Experimental results

Experiment gives Mo8Ga41 (R-3, V8Ga41 type) a unit cell of a = 14.04 Å, c = 15.05 Å.

Experiment gives K0.5Na0.5Ta0.05Nb0.95O3 (ceramic, perovskite, doped with 0.2 mol% Fe) a unit cell of a = 3.994 Å, b = 3.957 Å, c = 4.014 Å.

Experiment gives NaAl3Si3O10(OH)2 (paragonite-2M1, 298 K) a unit cell of a = 5.13 Å, c = 19.29 Å.

Experiments find that Mn0.8Cu0.2 (γ (tetragonal, fct), 4.2 K) has a unit cell of a = 3.763 Å, c = 3.634 Å.

Experiment gives (Y4.22Nd3.78)(H2O)25(UO2)16O8(OH)8(CO3)16(H2O)14 (bijvoetite-(Y)) a unit cell of a = 21.234 Å, b = 12.958 Å, c = 44.911 Å.

Experiments find that ThTe3 (ZrSe3 type) has a unit cell of a = 6.14 Å, b = 4.31 Å, c = 10.44 Å.

Experiment gives Fe (Fm-3m, γ (ccp), 1183 K) a unit cell of a = 3.647 Å.

Experiment gives Y3Al5O12 (Ia-3d, garnet, Nd-doped laser crystal) a unit cell of a = 12.01 Å.